Measured properties

composition	unit cell (experimental)
As2S3 (monoclinic)	a = 11.46 Å, b = 9.56 Å
Zr0.27Fe0.73 (P63/mmc, C36, MgNi2 type, about 73 at% Fe, nominal ZrFe2)	a = 4.95 Å, c = 16.12 Å
MgP4O11	a = 5.343 Å
Fe2Al4(SiO4)2O2(OH)4 (chloritoid)	a = 9.5 Å, b = 5.48 Å, c = 9.16 Å
NpAl2 (Fd-3m, C15)	a = 7.79 Å
FeO (NaCl type)	a = 4.31 Å
Zr2Fe (Fd-3m, eta (unfilled Ti2Ni type))	a = 12.14 Å
Cu5Si2S7 (monoclinic)	a = 16.216 Å, b = 9.597 Å, c = 6.317 Å